Measured properties

Researchers measured BeI2 (298 K) and found that its formation enthalpy is -189 kJ/mol. Researchers measured (NH4)3PO4 (298 K) and found that its formation enthalpy is -1670 kJ/mol.